According to lab measurements, Si (for Fe) has a defect level above the valence band of 0.4 eV.
In the laboratory, Ge (Fd-3m, diamond, acceptor, for In) shows a defect level above the valence band of 0.011 eV.
In the laboratory, GaAs (acceptor, Ga site, for Cd) shows a defect level above the valence band of 0.035 eV.
In the laboratory, Ge (acceptor, for Co, 300 K) shows a defect level above the valence band of 0.25 eV.
In the laboratory, SiC (4H, for V) shows a defect level above the valence band of 1.6 eV.
In the laboratory, Si (ion-implanted impurity, for Cu) shows a defect level above the valence band of 0.4 eV.
In the laboratory, GaAs (acceptor, for Cu) shows a defect level above the valence band of 0.44 eV.
In the laboratory, SiC (P63mc, film, 4H, boron-related D centre, for B) shows a defect level above the valence band of 0.55 eV.
In the laboratory, Ge (acceptor, first ionization level (E1), for Co) shows a defect level above the valence band of 0.25 eV.
According to lab measurements, Si (interstitial aluminium, radiation induced, for Al) has a defect level above the valence band of 0.4 eV.
In the laboratory, Cd0.2Zn0.8Se (Cr 2+/1+ level, optical ionization energy from fit to photoionization spectrum, for Cr, 4 K) shows a defect level above the valence band of 2.2 eV.
In the laboratory, Ge (Fd-3m, diamond, shallow acceptor, for Ga) shows a defect level above the valence band of 0.011 eV.
In the laboratory, Ge (acceptor, for Zn, 4 K) shows a defect level above the valence band of 0.032 eV.
In the laboratory, Ge (donor level, for Au) shows a defect level above the valence band of 0.05 eV.
According to lab measurements, Ge (acceptor, Sb-compensated, for Hg) has a defect level above the valence band of 0.09 eV.
In the laboratory, GaAs (acceptor, for Mn) shows a defect level above the valence band of 0.11 eV.
According to lab measurements, Ge (acceptor, substitutional, approximate value, for Ga) has a defect level above the valence band of 0.01 eV.
According to lab measurements, GaP (deep donor, 0/+ transition, O on P site, for O) has a defect level above the valence band of 1.5 eV.
According to lab measurements, Si (hole trap, for FeV pair (interstitial Fe + vacancy)) has a defect level above the valence band of 0.5 eV.
According to lab measurements, GaAs (acceptor, deep, for Cu) has a defect level above the valence band of 0.44 eV.
In the laboratory, Si (donor, substitutional, activation energy, for Cu) shows a defect level above the valence band of 0.22 eV.
In the laboratory, Si (film, B2 line, Si-implanted epitaxial Si annealed at 600 C, for self-interstitial cluster) shows a defect level above the valence band of 0.52 eV.
According to lab measurements, C (diamond, acceptor ionization energy, for B) has a defect level above the valence band of 0.37 eV.
According to lab measurements, Si (donor, pair axis <100>, for Fe-In pair) has a defect level above the valence band of 0.15 eV.